Li0.5Fe2.5O4 (inverse spinel, disordered, along [111], 298 K) was studied experimentally, and its saturation magnetostriction equals -1 10⁻⁶. Ni0.8Fe2.2O4 (along [111], 298 K) was studied experimentally, and its saturation magnetostriction equals -4 10⁻⁶. Mn0.95Fe2.05O4 (along [100], 298 K) was studied experimentally, and its saturation magnetostriction equals -22 10⁻⁶. As measured, Ni (polycrystal, cubic) is found to have a saturation magnetostriction of -34 10⁻⁶. (MnO)35(MgO)22(Fe2O3)43 (nominal oxide composition, along [100], 300 K) was studied experimentally, and its saturation magnetostriction equals -35.6 10⁻⁶. CoFe2O4 (polycrystal, 298 K) was studied experimentally, and its saturation magnetostriction equals -110 10⁻⁶. MnFe2O4 (spinel, along [100]) was studied experimentally, and its saturation magnetostriction equals -35 10⁻⁶. As measured, Co0.7Fe0.3 (polycrystal, heavily rolled) is found to have a saturation magnetostriction of 125 10⁻⁶. As measured, Fe (bcc, along [100]) is found to have a saturation magnetostriction of 20.5 10⁻⁶. As measured, Fe0.957Mo0.043 (along [111], 293 K) is found to have a saturation magnetostriction of -8 10⁻⁶. As measured, CoFe (Pm-3m, CsCl type (B2), atomically ordered) is found to have a saturation magnetostriction of 92 10⁻⁶. As measured, Ni77.1Mn22.7 (polycrystal, slowly cooled, ordered, 90 K) is found to have a saturation magnetostriction of -0.5 10⁻⁶. As measured, Fe0.808Ni0.192 (polycrystal, 20 wt% Ni) is found to have a saturation magnetostriction of 35 10⁻⁶. As measured, Fe0.81Ga0.19 (polycrystal, directionally grown rod, 10 mm from start, along rod axis, <001> texture, 60 MPa compressive prestress) is found to have a saturation magnetostriction of 180 10⁻⁶. Fe20Ni60B20 (amorphous) was studied experimentally, and its saturation magnetostriction equals 5 10⁻⁶. As measured, CuFe2O4 (polycrystal, 298 K) is found to have a saturation magnetostriction of -10 10⁻⁶. Fe (bcc, along [111], 293 K) was studied experimentally, and its saturation magnetostriction equals -20 10⁻⁶. Ni96.4Co0.5Sn3.0 (polycrystal, 290 K) was studied experimentally, and its saturation magnetostriction equals -22 10⁻⁶. As measured, Fe0.844Cr0.156 (along [111], 298 K) is found to have a saturation magnetostriction of -6 10⁻⁶. Co63Fe7Zr6Ta4B20 (amorphous) was studied experimentally, and its saturation magnetostriction equals 1.7 10⁻⁶. Fe40Ni40B20 (amorphous) was studied experimentally, and its saturation magnetostriction equals 13.5 10⁻⁶. Li0.5Fe2.5O4 (spinel, along [111], 293 K) was studied experimentally, and its saturation magnetostriction equals 2.7 10⁻⁶. Ni (polycrystal, annealed wire) was studied experimentally, and its saturation magnetostriction equals -35.7 10⁻⁶. As measured, Co0.6Fe0.4 (polycrystal, slow-cooled) is found to have a saturation magnetostriction of 70 10⁻⁶. Ni0.388Fe0.612 (40 wt% Ni, along [111]) was studied experimentally, and its saturation magnetostriction equals 30 10⁻⁶. As measured, Fe0.879Si0.121 (non-oriented sheet) is found to have a saturation magnetostriction of 0.1 10⁻⁶. Fe77.5Si10B12.5 (amorphous, as-quenched wire) was studied experimentally, and its saturation magnetostriction equals 35 10⁻⁶. As measured, Y3Fe4.81Al0.19O12 (along [111], 300 K) is found to have a saturation magnetostriction of -3.45 10⁻⁶. As measured, Ni0.8015Fe0.1678W0.0307 (along [100]) is found to have a saturation magnetostriction of 3.13 10⁻⁶. As measured, Fe (α, along [100], 298 K) is found to have a saturation magnetostriction of 22 10⁻⁶. Fe (along [100], 298 K) was studied experimentally, and its saturation magnetostriction equals 21 10⁻⁶. As measured, Fe83Ga17 (polycrystal, parallel minus perpendicular strain (3/2 lambda_s), textured rolled sheet, sulfur annealed 1080 C) is found to have a saturation magnetostriction of 143 10⁻⁶.